Measured properties

compound, source, refractive index
"ZnS (at 546 nm, Cleartran material, 293 K)", experimental, 2.4